By experiment, one obtains for CdAlInS4 (hexagonal) a unit cell of a = 3.85 Å, c = 12.3 Å.
Measurements on Mo2C (ε-Fe3N type) yield a unit cell of a = 3.016 Å, c = 4.75 Å.